Laboratory data

Ce0.2Eu0.8Al2 (antiferromagnetic order tentative) by measurement -> Néel temperature 23 K
Sr2IrO4 (I41/acd, K2NiF4-related, tetragonal, canted antiferromagnet) by measurement -> Néel temperature 240 K